Na3In2(PO4)3 (monoclinic) | measured | unit cell a = 12.45 Å, b = 12.786 Å, c = 6.592 Å
Rh0.587Mo0.413 (P63/mmc, hcp, annealed at 1750 C) | measured | unit cell a = 2.745 Å, c = 4.391 Å
CoMgTiO4 (Fd-3m, spinel) | measured | unit cell a = 8.45 Å
RhTe2 (Pa-3, pyrite type, low-temperature form, prepared at 900 C) | measured | unit cell a = 6.441 Å
Rb2Sb8S12(S2)(H2O)2 | measured | unit cell b = 25.4 Å
CuInSiSe4 (tetragonal) | measured | unit cell c = 11.51 Å
Ca2Mg2Fe4Al4Si2O20 (dorrite, natural sample, Mg-poor and Fe-rich versus ideal) | measured | unit cell a = 10.505 Å, b = 10.897 Å, c = 9.019 Å
Co75B10Si15 (P63/mmc, hcp, random solid solution, crystallised from amorphous at 350 C) | measured | unit cell a = 2.52 Å, c = 4.08 Å
Ni50Mn35In15 (10M martensite) | measured | unit cell a = 4.391 Å, b = 5.882 Å, c = 21.184 Å
Ba3.5PbNd9Ti18O54 (ceramic) | measured | unit cell a = 12.196 Å, b = 22.326 Å
CdInS2 (trigonal (α)) | measured | unit cell a = 3.603 Å, c = 6.825 Å
Ni(OH)Cl (C19 type, hexagonal 6-layer cell) | measured | unit cell a = 3.258 Å, c = 34.01 Å
CsReO4 (orthorhombically distorted scheelite) | measured | unit cell a = 5.74 Å, b = 5.97 Å, c = 14.24 Å
CaPb3 (Pm-3m, ordered Cu3Au type) | measured | unit cell a = 4.901 Å
Ca(NO3)2(H2O)4 (nitrocalcite) | measured | unit cell a = 14.46 Å, b = 9.17 Å, c = 6.3 Å
Mo (bcc, 298 K) | measured | unit cell a = 3.14 Å